composition	Poisson's ratio (measured)
Pr	0.305
Th (fcc, load along [110], transverse strain along [1-10]; from measured elastic constants, along [110], 300 K)	-0.223